- Pd (along [111]): Young's modulus (experimental) 186 GPa
- Cu (electrolytic, hard-drawn, 293 K): Young's modulus (experimental) 117 GPa
- Cu (rolled): Young's modulus (experimental) 112 GPa
- Ti0.45Zr0.35Ta0.2 (polycrystal, β, solution-treated at 1173 K, 298 K): Young's modulus (experimental) 78.2 GPa
- Ho: Young's modulus (experimental) 68 GPa
- Au (approximate): Young's modulus (experimental) 80 GPa
- Ca(OH)2: Young's modulus (experimental) 38 GPa
- Al2O3 (polycrystal, α, FP fibre, typical value): Young's modulus (experimental) 380 GPa
- Ni (Nickel 200, commercial purity, 298 K): Young's modulus (experimental) 204 GPa
- Zn (298 K): Young's modulus (experimental) 108 GPa
- SiC (F-43m, film, 3C, undoped, 297 K): Young's modulus (experimental) 448 GPa
- Ag3Sn: Young's modulus (experimental) 78.9 GPa
- Al2O3 (approximate value): Young's modulus (experimental) 400 GPa
- Si3N4 (film, sputtered, 290 nm thick): Young's modulus (experimental) 130 GPa
- Au: Young's modulus (experimental) 78.7 GPa
- Nb (Im-3m, bcc): Young's modulus (experimental) 106 GPa
- In (tetragonal): Young's modulus (experimental) 10.5 GPa
- Zn (298 K): Young's modulus (experimental) 92.18 GPa
- SiO2 (amorphous, silica glass fibre, 99.99% pure): Young's modulus (experimental) 78 GPa
- SnTe (Fm-3m, NaCl type, along [110], 298 K): Young's modulus (experimental) 33 GPa
- SiO2 (amorphous, fused silica, 293 K): Young's modulus (experimental) 71 GPa
- SiO2 (amorphous, vitreous silica, 298 K): Young's modulus (experimental) 70 GPa
- Al2O3 (polycrystal, continuous fiber, >99 wt% Al2O3): Young's modulus (experimental) 379 GPa
- SiO2 (amorphous, 298 K): Young's modulus (experimental) 71.4 GPa